Experimental results

By experiment, one obtains for LiInTe2 (I-42d, tetragonal) a density of 4.87 g/cm³.

Measurements on MnS (cubic, theoretical density) yield a density of 3.99 g/cm³.

By experiment, one obtains for Ce2O2S a density of 6.01 g/cm³.

Measurements on Co2P (theoretical density) yield a density of 7.55 g/cm³.